As measured, Ta (polycrystal, 99.9% pure wire, vacuum annealed at 1000 C, 353 K) is found to have a resistivity of 16 μΩ cm.